Reported measurements

ZrV2 (Fd-3m, C15) by measurement -> unit cell a = 7.45 Å
CaB2Si2O8 (danburite, orthorhombic) by measurement -> unit cell a = 8.04 Å, b = 8.77 Å, c = 7.74 Å
LaMnO3 (orthorhombic perovskite, orthorhombic cell) by measurement -> unit cell b = 7.698 Å
K (4.2 K) by measurement -> unit cell a = 5.225 Å
Ca2Al2SiO7 (gehlenite) by measurement -> unit cell a = 7.69 Å, c = 5.067 Å
SrCO3 (orthorhombic) by measurement -> unit cell a = 8.414 Å, b = 6.029 Å, c = 5.107 Å
Li6(Mo2O5)3(SeO3)6 by measurement -> unit cell a = 8.269 Å, b = 16.655 Å, c = 19.232 Å
Bi4Si3O12 (I-43d, eulytite) by measurement -> unit cell a = 10.27 Å